Reported measurements

formula	electron mobility (lab-measured) [cm²/(V s)]
AlAs (weak doping limit, 300 K)	280
AlN (film, n-type, Si-doped 3.5e17 cm-3, 220 K)	730
SiO2 (amorphous, fused quartz, low-field, drift, 113 K)	39
SnO2 (approximate, 298 K)	160
GaAs (film, 1.2e+18 carriers per cm³, n-type, Si-doped epitaxial layer, 77 K)	2440
InAs (300 K)	25000
SN (polymeric (SN)x, semimetal, strongly sample-dependent, along b, Hall, 4.2 K)	180
AlSb (near-intrinsic impurity level, 500 K)	50